V2O3 (298 K) by measurement -> heat capacity 25 cal/(mol K)
NiTe (298 K) by measurement -> heat capacity 12 cal/(mol K)
TaC0.99 (298 K) by measurement -> heat capacity 8.8 cal/(mol K)
CdSO4(H2O)1 (298 K) by measurement -> heat capacity 32 cal/(mol K)